Values from experiment

[measured] Rb (Im-3m, bcc): density = 1.52 g/cm³
[measured] Fe (Im-3m, polycrystal, bcc, high-purity vacuum-melted iron, 293 K): density = 7.88 g/cm³
[measured] Al38.7O60.6Ti0.7 (amorphous, film, as-deposited by electron-beam evaporation): density = 2.9 g/cm³
[measured] BeAl2O4 (orthorhombic): density = 3.76 g/cm³
[measured] RhP3: density = 5.087 g/cm³
[measured] TmBe13: density = 3.589 g/cm³
[measured] (NH4)3CrO8: density = 1.964 g/cm³
[measured] LiAlH4 (P21/c, monoclinic): density = 0.917 g/cm³
[measured] Al2O3 (ceramic, sintered): density = 3.9 g/cm³
[measured] Al (polycrystal, 1145 commercial-purity, annealed, 298 K): density = 2.7 g/cm³
[measured] P2O4 (orthorhombic, 296 K): density = 2.54 g/cm³
[measured] K2BaCu(NO2)6 (Fmmm, orthorhombic): density = 2.871 g/cm³
[measured] NbBr5: density = 4.44 g/cm³
[measured] Al (solid at melting point, 933.6 K): density = 2.55 g/cm³
[measured] Pb3SeO5 (orthorhombic, calculated from X-ray cell): density = 8.007 g/cm³
[measured] NaAlSi3O8 (albite, given as specific gravity): density = 2.605 g/cm³
[measured] TaP (tetragonal): density = 11.15 g/cm³
[measured] Ga2O3 (C2/m, β): density = 5.863 g/cm³
[measured] PuO2 (Fm-3m, CaF2 type): density = 11.46 g/cm³
[measured] Mo (bcc, 298 K): density = 10.23 g/cm³
[measured] Pt0.9093Rh0.0907 (composition converted from weight percent): density = 20.65 g/cm³
[measured] H6K3Al5(PO4)8(H2O)13 (francoanellite): density = 2.26 g/cm³
[measured] KErO2 (R-3m, α-NaFeO2 type): density = 6.25 g/cm³
[measured] Se (P21/c, γ-Se8 (monoclinic), X-ray density, 293 K): density = 4.33 g/cm³
[measured] InNdSe3 (hexagonal, directly measured density, not X-ray): density = 5.99 g/cm³
[measured] ZnGa2O4 (Fd-3m, spinel): density = 6.1544 g/cm³
[measured] MgF2 (P42/mnm, sellaite): density = 3.1 g/cm³
[measured] KAl3Si3O10(OH)2 (powder, muscovite): density = 2.89 g/cm³
[measured] Ce (hexagonal, given as relative density, 298 K): density = 6.7 g/cm³
[measured] Ho2(SO4)3 (sample not very pure, 296 K): density = 3.83 g/cm³
[measured] UCuAs2 (tetragonal): density = 10.04 g/cm³
[measured] Pr (α, hexagonal, 293 K): density = 6.77 g/cm³